Experiments find that C (Fd-3m, diamond, neutral vacancy) has a vacancy migration energy of 2.3 eV. Experiment gives Au (Fm-3m, fcc, stage III recovery activation energy, attributed to vacancy migration) a vacancy migration energy of 0.82 eV. Experiment gives Si (monovacancy, approximate value) a vacancy migration energy of 0.33 eV. Experiment gives MgO (for Mg) a vacancy migration energy of 2.3 eV.